Laboratory data

| formula | refractive index, measured |
|---|---|
| ZrSiO4 (I41/amd, at 589 nm, zircon, greatest principal value) | 1.98 |
| PbMoO4 (in the basal plane) | 2.386 |
| MgO (polycrystal, at 4300 nm, hot-pressed) | 1.66 |
| MgSiO3 (at 589 nm, enstatite, natural gem material, typical value, least principal value) | 1.658 |
| SiO2 (at 589 nm, α-quartz, single value listed) | 1.55 |
| InP (at 14850 nm, 300 K) | 3.03 |
| CaF2 (at 2000 nm, cubic, 298 K) | 1.4239 |
| Mn3(AsO4)2(H2O)4 (at 589 nm, greatest principal value) | 1.671 |
| La3Ga5SiO14 (typical value, in the basal plane) | 1.9 |
| H2O (ice, violet light) | 1.317 |
| KMgCl3(H2O)6 (at 589 nm, carnallite, natural, New Mexico, least principal value) | 1.465 |
| SiO2 (at 589 nm, low cristobalite, along c) | 1.484 |
| CdS (at 671 nm, greenockite) | 2.43 |
| Ca2BAsO4(OH)4 (at 589 nm, cahnite, in the basal plane) | 1.662 |
| CaAl2Si2O8(H2O)4.5 (at 589 nm, gismondine, middle principal value) | 1.539 |
| CaF2 (Fm-3m, fluorite, approximate, visible light) | 1.43 |
| NH4Rh(SO4)2(H2O)12 (at 589 nm) | 1.5103 |
| Al2O3 (R-3c, at 589 nm, corundum, mean over optical directions) | 1.766 |
| MgF2 (at 404.66 nm, along c, 292.65 K) | 1.3957 |
| KH2PO4 (n0) | 1.51 |
| MgF2 (at 2200 nm, Irtran-1) | 1.37 |
| K2Mg(SO4)2(H2O)4 (at 589 nm, leonite, greatest principal value) | 1.487 |
| AlAs (film, at 1550 nm) | 2.893 |
| NH4Cl (solid, long-wavelength limit, n infinity) | 1.614 |
| Cu (at 1000 nm, bulk sample) | 0.1471 |
| CdS (at 3390 nm, in the basal plane) | 2.276 |
| KAlSiO4 (at 589 nm, kaliophyllite, least principal value) | 1.532 |
| H4K2Al3(PO4)5(H2O)11 (at 589 nm, least principal value) | 1.51 |
| BaAl2Si2O8(H2O) (P21, at 589 nm, cymrite, least principal value) | 1.611 |
| MnCl2(H2O)4 (P21/c, at 589 nm, monoclinic, least principal value) | 1.555 |
| CaHPO4 (at 610 nm, monetite, triclinic, greatest principal value, 298 K) | 1.64 |
| LiF (at 210 nm) | 1.4346 |